Measured properties

By experiment, one obtains for HfO2 (monoclinic) a band gap of 5.8 eV.
By experiment, one obtains for GaN (P63mc, wurtzite, 300 K) a band gap of 3.36 eV.
Measurements on AlN (approximate value) yield a band gap of 6.1 eV.
By experiment, one obtains for TiO2 (rutile) a band gap of 3.1 eV.
By experiment, one obtains for GaN (cubic, direct, 300 K) a band gap of 3.2 eV.
Measurements on Si (crystalline) yield a band gap of 1.15 eV.
Measurements on ZnS (bulk, UV-Vis absorption) yield a band gap of 3.61 eV.
Measurements on Ga2GeSnSe6 (orthorhombic) yield a band gap of 1.98 eV.